Values from experiment

## Li0.5ZnMn1.5O4 (Fd-3m, powder, spinel, nominal composition)
Measured results
unit cell: a = 8.27 Å

## KFe2F6 (tetragonal tungsten bronze type)
Measured results
unit cell: a = 12.6 Å, c = 3.94 Å

## Zr0.85Ce0.15O2 (tetragonal, mixed oxides, hydrothermally treated at 1400 C)
Measured results
unit cell: a = 5.14 Å, c = 5.23 Å

## Na64Al64Si128O384(H2O)256 (Fd-3m, faujasite)
Measured results
unit cell: a = 24.7 Å

## LaCO3F (powder, bastnäsite, 723 K)
Measured results
unit cell: a = 7.23 Å, c = 9.87 Å

## Ba2P2O7 (orthorhombic)
Measured results
unit cell: a = 9.35 Å, b = 13.87 Å, c = 5.61 Å

## InNdS3 (orthorhombic)
Measured results
unit cell: a = 11.78 Å, b = 20.96 Å, c = 3.92 Å

## KAlSi3O8 (maximum microcline, natural, Or98Ab2)
Measured results
unit cell: a = 8.56 Å, b = 12.96 Å, c = 7.21 Å

## KPb9P5CrO24F2 (P63/m, powder, apatite, nominal composition)
Measured results
unit cell: a = 10.05 Å, c = 7.38 Å

## U2Mo (I4/mmm, MoSi2 type)
Measured results
unit cell: a = 3.43 Å, c = 9.85 Å

## CaB6 (Pm-3m, CaB6 type)
Measured results
unit cell: a = 4.16 Å

## CaF2 (298 K)
Measured results
unit cell: a = 5.46 Å